Values from experiment

- Ti12Fe52Si36 (τ3, hexagonal): unit cell (experimental) a = 16.97 Å, c = 31.79 Å
- Na2VO(SO4)2: unit cell (experimental) a = 6.303 Å, b = 6.803 Å, c = 16.682 Å
- Na2MnCrF7 (P3121, trigonal weberite): unit cell (experimental) a = 7.481 Å, c = 18.166 Å
- Na4Al3Si9O24Cl (marialite (scapolite type)): unit cell (experimental) a = 12.064 Å, c = 7.514 Å
- CaBr2 (C35): unit cell (experimental) a = 6.55 Å, b = 6.88 Å, c = 4.34 Å
- Pa (I4/mmm, α-Pa): unit cell (experimental) a = 3.922 Å, c = 3.238 Å
- AlAs (F-43m, sphalerite, 298 K): unit cell (experimental) a = 5.662 Å
- ZnBaLa2S5 (tetragonal): unit cell (experimental) a = 7.982 Å, c = 13.671 Å